Values from experiment

composition & method & Poisson's ratio \\
\hline
Al2O3 (ceramic, hot-pressed, typical value) & experiment & 0.27 \\
Al2O3 (ceramic, fully dense) & experiment & 0.23 \\
Y (P63/mmc, α) & experiment & 0.27 \\
Bi (polycrystal, cast rod) & experiment & 0.33 \\
Nb4AlC3 (413 MAX phase) & experiment & 0.2 \\
ZnS (polycrystal, CVD material) & experiment & 0.27 \\
Fe3O4 (magnetite, 296 K) & experiment & 0.29 \\
MgF2 & experiment & 0.269 \\